Laboratory data

As measured, Ho (along a, 298 K) is found to have a resistivity of 102 μΩ cm.
Cr (footnoted temperature not shown) was studied experimentally, and its resistivity equals 13 μΩ cm.